formula	refractive index (experimental)
BaTiO3 (amorphous, film, as-deposited, isotropic)	1.91
ZrSiO4 (I41/amd, at 589 nm, zircon, synthetic, in the basal plane)	1.924
HfO2 (P21/c, film, at 630 nm, monoclinic, sputtered 120 min, 410 nm thick)	1.88
Se (at 1064 nm, trigonal (point group 32), along c, 296 K)	3.608
GaAs0.583P0.417 (polycrystal, at 780 nm, Se- or Te-doped, n~1e18 cm-3, 87 K)	3.37
GeO2 (at 589 nm, quartz-like, middle principal value)	1.695
KBr (at 643.847 nm, 295.15 K)	1.5559
Pb2(UO2)(CO3)3 (at 589 nm, widenmannite, middle principal value)	1.905
SiO2 (at 5000 nm, quartz, along c)	1.4189
KH2AsO4 (I-42d, at 656 nm, tetragonal, in the basal plane)	1.5632
Be3Al2Si6O18 (at 589 nm, beryl)	1.58
GaAs (at 1100 nm)	3.4